Experimental results

composition, source, diffusion prefactor D0 [cm²/s]
"Ni0.514Co0.486 (for Co, 1172 to 1465 K)", lab-measured, 0.12